As measured, CaMgSi2O6 (clinopyroxene, from high-pressure experiments) is found to have a bulk modulus of 114 GPa.
As measured, CaCu2Si2 is found to have a bulk modulus of 93 GPa.
Ni3Al (from single-crystal elastic moduli) was studied experimentally, and its bulk modulus equals 179 GPa.
As measured, Fe (Im-3m, α (bcc), 300 K) is found to have a bulk modulus of 167 GPa.
Sn (293 K) was studied experimentally, and its bulk modulus equals 58 GPa.
As measured, Cs (293 K) is found to have a bulk modulus of 1.6 GPa.
As measured, CdS (polycrystal, hexagonal, isotropic average from single-crystal data, 293 K) is found to have a bulk modulus of 59 GPa.
As measured, Ti (0 K) is found to have a bulk modulus of 110 GPa.